Reported measurements

In the laboratory, SnO2 (film, 3e+20 carriers per cm³, undoped, RF magnetron sputtered, room-temperature substrate) shows an electron mobility of 13 cm²/(V s). According to lab measurements, PbTe (approximate, 298 K) has an electron mobility of 1700 cm²/(V s). In the laboratory, Mg2Si (polycrystal, 1.4e+20 carriers per cm³, n-type, 1 at% Bi doped, sintered, Hall) shows an electron mobility of 81.9 cm²/(V s). In the laboratory, CdSe (300 K) shows an electron mobility of 840 cm²/(V s). According to lab measurements, SiC (alpha, high purity, 300 K) has an electron mobility of 500 cm²/(V s). In the laboratory, GaP (film, n-type, LPE layer grown with excess Ga2O3 (O-doped), Hall, 1000 K) shows an electron mobility of 14.1 cm²/(V s). In the laboratory, InP (1.4e+08 carriers per cm³, undoped, annealed, semi-insulating, Fe-contaminated, Hall) shows an electron mobility of 4560 cm²/(V s). According to lab measurements, ZnO (film, 5.1e+20 carriers per cm³, Al-doped, sputtered film) has an electron mobility of 25 cm²/(V s). In the laboratory, Fe3O4 (approximate value, Hall, 300 K) shows an electron mobility of 0.2 cm²/(V s). In the laboratory, ZnS (P63mc, wurtzite, 300 K) shows an electron mobility of 280 cm²/(V s). According to lab measurements, GaAs (semi-insulating, undoped, LEC-grown, 3.9e6 ohm cm, Hall, 300 K) has an electron mobility of 7464 cm²/(V s). According to lab measurements, ZnS (cubic, -43m, undoped, 300 K) has an electron mobility of 165 cm²/(V s). According to lab measurements, CdSb2O6 (film, 1.3e+20 carriers per cm³, Y-doped, Hall) has an electron mobility of 1.9 cm²/(V s). In the laboratory, Ba0.03Sr0.97TiO3 (1273 K) shows an electron mobility of 0.23 cm²/(V s). In the laboratory, In0.53Ga0.47As (film, 2e+13 carriers per cm³, undoped, 3 um thick layer, 300 K) shows an electron mobility of 15200 cm²/(V s). According to lab measurements, Pb0.94Eu0.06Se (film, 1.1e+19 carriers per cm³, n-type, Bi doped, epilayer on BaF2, Hall coefficient at 1 T, Hall, 300 K) has an electron mobility of 300 cm²/(V s). In the laboratory, Mg2Ge (Fm-3m, antifluorite, 300 K) shows an electron mobility of 530 cm²/(V s). In the laboratory, AlP (purest material, drift, 300 K) shows an electron mobility of 60 cm²/(V s). In the laboratory, CuInSe2 (n-type, peak value against temperature, Hall, 250 K) shows an electron mobility of 1250 cm²/(V s). According to lab measurements, GaAs (film, 2.5e+15 carriers per cm³, n-type vapour phase epitaxial, carriers given as N_D-N_A, Hall, 78 K) has an electron mobility of 42000 cm²/(V s). According to lab measurements, SnO2 (film, 3.5e+20 carriers per cm³, F-doped, spray-deposited, Hall) has an electron mobility of 46 cm²/(V s). According to lab measurements, ZnS (zincblende and wurtzite not distinguished, 300 K) has an electron mobility of 140 cm²/(V s). According to lab measurements, Y2Te3 has an electron mobility of 140 cm²/(V s). In the laboratory, Hg0.2Cd0.8Te (298 K) shows an electron mobility of 1260 cm²/(V s).